{"formula": "BaTiSi3O9 (at 589 nm, benitoite, greatest principal value)", "source": "experimental", "refractive index": 1.802}
{"formula": "KCl (at 435.8 nm, 296 K)", "source": "experimental", "refractive index": 1.5047}